Experimental results

[measured] CdS (298 K): formation enthalpy = -162 kJ/mol
[measured] MgF2 (298 K): formation enthalpy = -1113 kJ/mol
[measured] Fe(OH)3 (precipitated): formation enthalpy = -833 kJ/mol
[measured] K2SO4 (298 K): formation enthalpy = -1430 kJ/mol
[measured] PbO (litharge (red), 298.15 K): formation enthalpy = -219 kJ/mol
[measured] SiO2 (α-quartz, 298.15 K): formation enthalpy = -910.7 kJ/mol
[measured] AgBr (298.15 K): formation enthalpy = -100.4 kJ/mol
[measured] Gd2WO6: formation enthalpy = -2824 kJ/mol
[measured] Na2Cr2O7 (298 K): formation enthalpy = -1979 kJ/mol
[measured] CdBr2 (hexagonal, 298 K): formation enthalpy = -316 kJ/mol
[measured] HgS (cinnabar, 298.15 K): formation enthalpy = -53.3 kJ/mol
[measured] FeCl3: formation enthalpy = -406.6 kJ/mol
[measured] CsIO3 (298 K): formation enthalpy = -525.9 kJ/mol
[measured] WC (298 K): formation enthalpy = -39 kJ/mol
[measured] CaCl2: formation enthalpy = -795.8 kJ/mol
[measured] VC (298 K): formation enthalpy = -100.9 kJ/mol